Values from experiment

compound	density (experimental) [g/cm³]
LiI (Eu-doped scintillator)	4.06
YAlO3 (Ce-activated, 298 K)	5.37
Cu2CdSiTe4 (tetragonal, calculated from X-ray cell)	5.8811
PbCl2 (293 K)	5.85
TaI5 (hexagonal, 298 K)	5.8
Al2O3 (ceramic, near-full-density sintered or hot-pressed)	3.97
LiAlH4 (monoclinic, 298 K)	0.92
SnCl2(H2O)2 (specific gravity, 288.65 K)	2.71